In the laboratory, SrTiO3 (perovskite, isotropic aggregate value) shows a shear modulus of 117 GPa.